Laboratory data

According to lab measurements, Al6Si2O13 (polycrystal, mullite, electrocast, aligned needles, along c, 392.2 K) has a thermal conductivity of 0.0372 W/(cm K). In the laboratory, Al2O3 (ceramic, 99% pure, 293 K) shows a thermal conductivity of 0.29 W/(cm K). According to lab measurements, SiO2 (amorphous, bulk, 378 K) has a thermal conductivity of 0.0152 W/(cm K). In the laboratory, BeO shows a thermal conductivity of 2.08 W/(cm K). In the laboratory, C (Fd-3m, diamond, natural diamond, approximate) shows a thermal conductivity of 22 W/(cm K). According to lab measurements, Pt (fcc, 283 to 373 K) has a thermal conductivity of 0.712 W/(cm K). According to lab measurements, InP (F-43m, zincblende, 300 K) has a thermal conductivity of 0.77 W/(cm K). In the laboratory, Ag (purity at least 99.9%, 1 K) shows a thermal conductivity of 39.4 W/(cm K). In the laboratory, KH2AsO4 (tetragonal, along c, 300 K) shows a thermal conductivity of 0.0198 W/(cm K). According to lab measurements, MgAl2O4 (Fd-3m, spinel, natural ruby spinel R-4z, Cr, Fe, V and Zn impurities, 199.76 K) has a thermal conductivity of 0.375 W/(cm K). According to lab measurements, UN (ceramic, 95 to 98% dense, hot pressed, 863.2 K) has a thermal conductivity of 0.203 W/(cm K). In the laboratory, Se (hexagonal, 300 K) shows a thermal conductivity of 0.02 W/(cm K). According to lab measurements, Tl (P63/mmc, hcp, 300 K) has a thermal conductivity of 0.46 W/(cm K). According to lab measurements, Al2O3 (R-3c, ceramic, α, 99.5% pure, not fully dense (3.87 g/cm3), 673 K) has a thermal conductivity of 0.12 W/(cm K). In the laboratory, Cr7C3 (298 to 898 K) shows a thermal conductivity of 0.236 W/(cm K). In the laboratory, C (graphite, pyrolytic, parallel to layer planes, in the basal plane, 298.2 K) shows a thermal conductivity of 19.6 W/(cm K).